Laboratory data

| compound | refractive index, measured |
|---|---|
| MnSO4(H2O)5 (at 589 nm, triclinic, chalcanthite type, greatest principal value) | 1.514 |
| LiNbO3 (at 633 nm, along c) | 2.201 |
| LiNbO3 (at 694 nm, along c, 293 K) | 2.19 |
| ScPO4(H2O)2 (at 589 nm, kolbeckite, greatest principal value) | 1.601 |
| CaCO3 (R-3c, at 200.06 nm, calcite, along c, 291 K) | 1.5766 |
| CaAl2SiO6 (at 589 nm, clinopyroxene, greatest principal value) | 1.735 |
| CsClO4 (Pnma, at 589 nm, H0_2, greatest principal value) | 1.4804 |
| P4O10 (orthorhombic, form of density 3.05 g/cm3) | 1.529 |
| LiNbO3 (congruent, at laser wavelength, in the basal plane, 298 K) | 2.2847 |
| Tb(BrO3)3(H2O)9 (at 589 nm, least principal value) | 1.552 |
| HIO3 (at 632.8 nm, α, least principal value) | 1.84 |
| Mg3(NH4)2(PO3OH)4(H2O)8 (P-1, at 589 nm, hannayite, middle principal value) | 1.522 |
| TlBr0.42I0.58 (Pm-3m, at 10600 nm, CsCl type) | 2.37 |
| LiF (at 300 nm) | 1.4087 |
| ZrSiO4 (I41/amd, at 589 nm, zircon, high (non-metamict) zircon, along c) | 2.01 |
| BaTiO3 (at 546 nm, tetragonal, along c) | 2.37 |